Experiment gives CaThF6 (D0_6) a unit cell of a = 4.04 Å, c = 7.19 Å.
Experiment gives HoBC (powder, tetragonal, annealed at 1500 C) a unit cell of a = 3.55 Å, c = 46.4 Å.
Experiment gives Ni0.719P0.209Sn0.072 (Fm-3m, T2, C6Cr23 type, annealed at 850 C, composition by EPMA) a unit cell of a = 11.12 Å.
Experiment gives NaAl(AsO4)F (durangite, monoclinic) a unit cell of a = 6.58 Å, b = 8.51 Å, c = 7.02 Å.
Experiment gives FeS2 (Pa-3, pyrite, natural mineral) a unit cell of a = 5.4 Å.
Experiment gives MnSn2 (I4/mcm, CuAl2 (C16) type) a unit cell of a = 6.66 Å.
Experiments find that BN (F-43m, zinc blende, high-pressure form) has a unit cell of a = 3.62 Å.
Experiment gives Li0.53Zn0.2Ti0.2V0.03Fe2.04O4 (ceramic, spinel) a unit cell of a = 8.35 Å.
Experiments find that Na2MoO4 (Fd-3m, spinel) has a unit cell of a = 9.12 Å.
Experiment gives ErAuSn (F-43m, powder, MgAgAs type) a unit cell of a = 6.61 Å.
Experiments find that Cs3Rh(NO2)6 (cubic) has a unit cell of a = 11.3 Å.
Experiments find that Ag3CuS2 (I41/amd, jalpaite) has a unit cell of a = 8.63 Å, c = 11.74 Å.
Experiments find that InLi (Fd-3m, NaTl type) has a unit cell of a = 6.79 Å.
Experiment gives FeSn2 (I4/mcm, CuAl2 type) a unit cell of a = 6.5 Å, c = 5.31 Å.
Experiments find that Sc0.92I2 (P-3m1, CdI2 type) has a unit cell of a = 4.09 Å, c = 6.98 Å.
Experiment gives Nb6Sn5 (β-Ti6Sn5 type, orthorhombic) a unit cell of b = 9.21 Å.
Experiments find that Sr2.7La0.3Fe1.4Co0.6O7 (I4/mmm, ceramic, n = 2 Ruddlesden-Popper, oxygen-deficient (7-delta), in N2, <3% perovskite impurity, 1173 K) has a unit cell of a = 3.94 Å, c = 20.45 Å.
Experiments find that YPO4 (xenotime, natural mineral) has a unit cell of a = 6.89 Å, c = 6.04 Å.
Experiment gives K2CdNi(NO2)6 (J2_1 or related structure) a unit cell of a = 10.28 Å.
Experiment gives Cr3Ru (Pm-3n, Cr3Si type, cast) a unit cell of a = 4.68 Å.
Experiment gives LiIO3 (P6322, hexagonal) a unit cell of a = 5.48 Å, c = 5.17 Å.
Experiments find that Y2.75Mn0.25Fe4.75Ge0.25O12 (Ia-3d, garnet) has a unit cell of a = 12.38 Å.
Experiment gives WS2 (molybdenite) a unit cell of a = 3.15 Å, c = 12.36 Å.
Experiments find that FeBO3 (R-3c, powder, calcite type, 773 K) has a unit cell of a = 4.66 Å, c = 14.64 Å.